Reported measurements

In the laboratory, Yb (Fm-3m, fcc, 5p3/2, for Yb) shows a core-level binding energy of 24.1 eV. In the laboratory, TiC (1s, relative to Fermi level, for C) shows a core-level binding energy of 281.7 eV. In the laboratory, Mn3B4 (powder, Mn 3p, C 1s reference at 284 eV, for Mn) shows a core-level binding energy of 48.8 eV. According to lab measurements, SrTiO3 (film, 3p, 110 A film on p-GaAs, valence band maximum at 3.0 eV, for Ti, 298 K) has a core-level binding energy of 38.2 eV. In the laboratory, FeS2 (Pa-3, pyrite, Fe 2p, Fe(II)-S component, for Fe) shows a core-level binding energy of 706.8 eV. In the laboratory, KTaO3 (4d5/2, for Ta) shows a core-level binding energy of 230 eV. In the laboratory, Cu (polycrystal, Cu 2p3/2, foil under graphene, 6 min CVD, for Cu) shows a core-level binding energy of 932.4 eV. In the laboratory, Ca (3p3/2, relative to Fermi level, for Ca) shows a core-level binding energy of 25.4 eV. In the laboratory, CaO (2p3/2, for Ca) shows a core-level binding energy of 347.2 eV. According to lab measurements, Pt (4p1/2, for Pt) has a core-level binding energy of 608.4 eV. In the laboratory, Rb (3p3/2, for Rb) shows a core-level binding energy of 239.1 eV. According to lab measurements, ZrO2 (film, 3d5/2, for Zr) has a core-level binding energy of 181.8 eV. According to lab measurements, Ni(OH)2 (film, Ni 2p, component in surface passive film, for Ni) has a core-level binding energy of 855.6 eV. In the laboratory, Zn0.98Mn0.02O (P63mc, polycrystal, wurtzite, 2p3/2, Mn4+ component, for Mn) shows a core-level binding energy of 645 eV. In the laboratory, Cu0.5Co0.5Fe2O4 (powder, 2p3/2 main peak, Cu2+, fresh calcined catalyst, for Cu) shows a core-level binding energy of 934.2 eV. According to lab measurements, Tm2O3 (O 1s, average of database entries, for O) has a core-level binding energy of 531.2 eV. According to lab measurements, Bi2Se3 (film, rhombohedral, 3d5/2, for Se) has a core-level binding energy of 53.2 eV. According to lab measurements, FeP (Pnma, MnP type, 2p3/2, for P) has a core-level binding energy of 129.3 eV. According to lab measurements, MoO3 (powder, 3d3/2, Au 4f7/2 at 84.0 eV, for Mo, 77 K) has a core-level binding energy of 235 eV. According to lab measurements, K3FeF6 (3p, for Fe) has a core-level binding energy of 57.7 eV. According to lab measurements, Si3N4 (amorphous, film, Si3N4 component in PCVD Ti-Si-N composite film, for Si) has a core-level binding energy of 101.62 eV. According to lab measurements, SbSI (powder, 3d5/2, C 1s at 284.5 eV, for I) has a core-level binding energy of 618.8 eV. According to lab measurements, Ga2O3 (powder, 1s, C 1s at 284.6 eV, for O) has a core-level binding energy of 530.6 eV. According to lab measurements, B (1s, for B) has a core-level binding energy of 188 eV. According to lab measurements, CaO (film, 2p3/2, for Ca) has a core-level binding energy of 346.1 eV. According to lab measurements, NiFe2O4 (spinel, 2p1/2, for Fe) has a core-level binding energy of 726.1 eV. In the laboratory, Eu (5p, doublet unresolved, for Eu) shows a core-level binding energy of 22 eV. In the laboratory, Cu2ZnSn(S0.3Se0.7)4 (2p1/2, for Zn) shows a core-level binding energy of 1044.5 eV. According to lab measurements, LuF3 (4d5/2, for Lu) has a core-level binding energy of 203.7 eV. According to lab measurements, SrO (powder, 3d5/2, for Sr) has a core-level binding energy of 132.3 eV. According to lab measurements, Sn2S3 (S 2p3/2, for S) has a core-level binding energy of 161.49 eV. In the laboratory, NaPO3 (1s, for Na) shows a core-level binding energy of 1071.7 eV.